Laboratory data

compound & method & refractive index \\
\hline
SiO2 (amorphous, at 440 nm, fused silica) & experiment & 1.47 \\
As2Se3 (at 200000 nm, along a) & experiment & 3.8 \\